Experimental results

[experimental] SiC (P63mc, moissanite): linear thermal expansion coefficient = 2.8 10⁻⁶/K